Measured properties

By experiment, one obtains for Cu(AlS2)(GeS2)4 (monoclinic) a unit cell of a = 6.796 Å, b = 37.628 Å, c = 6.879 Å.
Measurements on FeSO4(H2O) (szomolnokite, natural, minor Zn and Mg) yield a unit cell of a = 7.66 Å, b = 7.53 Å, c = 7.09 Å.
By experiment, one obtains for CdYb (Pm-3m, CsCl type, 298 K) a unit cell of a = 3.809 Å.
Measurements on I2Sb2F11 yield a unit cell of a = 13.283 Å, b = 8.314 Å, c = 5.571 Å.
By experiment, one obtains for NaFeP2O7 (II (high temperature)) a unit cell of b = 7.905 Å, c = 9.574 Å.
By experiment, one obtains for La0.75Sr0.25Co0.95Mn0.05O3 (R-3c, ceramic, rhombohedral perovskite, nominal composition, oxygen content 3-delta not determined) a unit cell of a = 5.397 Å, c = 13.294 Å.
Measurements on ZnO (P63mc, film, wurtzite, nanogranular sputtered film annealed at 800 C) yield a unit cell of a = 3.249 Å, c = 5.202 Å.
Measurements on CaAl2Si6O16(H2O)5 (epistilbite) yield a unit cell of b = 17.73 Å, c = 10.21 Å.
By experiment, one obtains for La2Fe7Al10 (R-3m, Th2Zn17 type) a unit cell of a = 8.99 Å, c = 13.04 Å.
Measurements on TiPt (α, B19) yield a unit cell of a = 4.59 Å.
By experiment, one obtains for Nd (Im-3m, β (bcc), above 863 °C) a unit cell of a = 4.13 Å.
By experiment, one obtains for BaFI (P4/nmm, PbFCl type) a unit cell of c = 7.977 Å.
Measurements on K4(UO2)(CO3)3 yield a unit cell of a = 10.247 Å.
By experiment, one obtains for Ti0.97Mo0.03 (P63/mmc, α′ martensite (hcp), after quenching and high-pressure soaking) a unit cell of a = 2.954 Å, c = 4.65 Å.
By experiment, one obtains for Y2Co14B (powder, 2:14:1 structure) a unit cell of a = 8.63 Å.
Measurements on Cr2Si2Te6 (hexagonal) yield a unit cell of a = 6.747 Å.